Experimental results

In the laboratory, Si (intrinsic diffusion, for P, 1473 K) shows a diffusion coefficient of 1.1e-12 cm²/s.
In the laboratory, Cd (at 0.88 of melting temperature, for Cd) shows a diffusion coefficient of 1.1e-09 cm²/s.
According to lab measurements, Ge (for Cu, 923 K) has a diffusion coefficient of 4e-05 cm²/s.
According to lab measurements, AgCl (Pb-Ag interdiffusion, AgCl saturated with PbCl2, for Pb, 543 K) has a diffusion coefficient of 2.4e-09 cm²/s.